compound & method & elastic constant C13 [GPa] \\
\hline
CdS (hexagonal, class 6mm) & experiment & 51 \\
CaMgSiO4 (monticellite (olivine), 298 K) & experiment & 71 \\
NH4LiSO4 (295.15 K) & experiment & 26 \\
Mg2SiO4 (forsterite, adiabatic) & experiment & 68 \\
Y (hexagonal, 75 K) & experiment & 18 \\
TeO2 (tetragonal, 298 K) & experiment & 23 \\
Bi (trigonal, 295 K) & experiment & 25 \\
TiB2 (P6/mmm, hexagonal) & experiment & 101 \\
La3Ga5.5Nb0.5O14 (langasite type) & experiment & 102 \\
PbMoO4 (tetragonal, 298 K) & experiment & 53 \\
Zn & experiment & 48 \\
Mn2SiO4 (600 K) & experiment & 91 \\